Values from experiment

According to lab measurements, FeS2 (Pa-3, pyrite) has a Poisson's ratio of 0.15.
According to lab measurements, SiO2 (amorphous, fully densified silica glass) has a Poisson's ratio of 0.22.
In the laboratory, Pr (hexagonal) shows a Poisson's ratio of 0.305.
In the laboratory, Si (polycrystal, isotropic aggregate average computed from measured single-crystal constants, 300 K) shows a Poisson's ratio of 0.223.
According to lab measurements, Mo (from cubic elastic compliances, -s12/s11, along [100]) has a Poisson's ratio of 0.26.
In the laboratory, Fe (bcc) shows a Poisson's ratio of 0.3.
According to lab measurements, Pd0.775Cu0.06Si0.165 (amorphous, as-spun metallic glass ribbon) has a Poisson's ratio of 0.41.
In the laboratory, Ag (fcc, load along [110], transverse strain along [1-10]; from measured elastic constants, along [110], 0 K) shows a Poisson's ratio of -0.093.
According to lab measurements, Cu has a Poisson's ratio of 0.363.
According to lab measurements, H2O (ice, isotropic solid, 273 K) has a Poisson's ratio of 0.33.
According to lab measurements, Zn (polycrystal, cast) has a Poisson's ratio of 0.23.
According to lab measurements, Ni (commercially pure, cold drawn) has a Poisson's ratio of 0.3.